{"formula": "Fe (fcc, for H)", "source": "measured", "diffusion prefactor D0 [cm²/s]": 0.01}